Laboratory data

Experiment gives PbTiO3 (at 633 nm, r33, clamped (high frequency)) a Pockels coefficient of 5.9 pm/V.
Experiments find that LiNbO3 (r51) has a Pockels coefficient of 33 pm/V.